Experiments find that Pb (polycrystal, approximate, 293 K) has a Poisson's ratio of 0.44. Experiment gives Ta (polycrystal) a Poisson's ratio of 0.33. Experiments find that SiC (298 K) has a Poisson's ratio of 0.23. Experiment gives Ag (hard drawn, 293 K) a Poisson's ratio of 0.39. Experiment gives Mg (P63/mmc, hcp) a Poisson's ratio of 0.27. Experiment gives TiB2 (ceramic) a Poisson's ratio of 0.09. Experiment gives MgO (cubic) a Poisson's ratio of 0.16. Experiments find that K0.25Rb0.75Cl (Fm-3m, rock salt, Hill average from single-crystal stiffnesses, 300 K) has a Poisson's ratio of 0.29. Experiments find that Cu (isotropic) has a Poisson's ratio of 0.34. Experiment gives Al3Sc (Pm-3m, L1_2, 298 K) a Poisson's ratio of 0.22. Experiment gives KI (Fm-3m, rock salt, from stiffness constants, along [100]) a Poisson's ratio of 0.14. Experiment gives Cu (80 K) a Poisson's ratio of 0.34. Experiments find that Pb (treated as isotropic solid) has a Poisson's ratio of 0.39. Experiment gives Ni3Sn4 (monoclinic) a Poisson's ratio of 0.33. Experiment gives Fe a Poisson's ratio of 0.29. Experiment gives Ca3TaGa3Si2O14 (langasite type, stress along a, strain along c, along a, 290 K) a Poisson's ratio of 0.18. Experiment gives Al2O3 (ceramic, sintered ceramic of density 3.8 g/cm3) a Poisson's ratio of 0.25. Experiment gives Zr0.92Y0.16O2.08 (Fm-3m, fluorite, Hill average of single-crystal elastic constants, 273 K) a Poisson's ratio of 0.31. Experiment gives Al2O3 (ceramic, typical matrix material value) a Poisson's ratio of 0.25. Experiment gives Li (Im-3m, bcc, from stiffness constants, along [100]) a Poisson's ratio of 0.46. Experiment gives NaI a Poisson's ratio of 0.28. Experiment gives AlSb (polycrystal, 298 K) a Poisson's ratio of 0.26. Experiments find that Mg3Al2(SiO4)3 (Ia-3d, pyrope garnet) has a Poisson's ratio of 0.28. Experiments find that UO2 (ceramic, typical ceramic) has a Poisson's ratio of 0.3. Experiments find that SiC has a Poisson's ratio of 0.16. Experiment gives KAlSi3O8 (orthoclase, 298 K) a Poisson's ratio of 0.31. Experiment gives Ir a Poisson's ratio of 0.26. Experiments find that SiO2 (amorphous, film, ion-beam sputtered, annealed at 150 C) has a Poisson's ratio of 0.18. Experiments find that SrO (polycrystal, cubic, 293 K) has a Poisson's ratio of 0.21. Experiment gives Cu0.7Zn0.3 (298 K) a Poisson's ratio of 0.37. Experiments find that Cd (distorted hexagonal) has a Poisson's ratio of 0.33. Experiment gives Fe (treated as isotropic solid) a Poisson's ratio of 0.29.